Measured properties

| compound | refractive index, measured |
|---|---|
| Cd (P63/mmc, at 578 nm, close-packed hexagonal) | 1.8 |
| LiF (at 250 nm) | 1.4 |
| K5(UO2)2F9 (at 589 nm, least principal value) | 1.5 |
| Al2Si2O5(OH)4 (at 589 nm, kaolinite, least principal value) | 1.6 |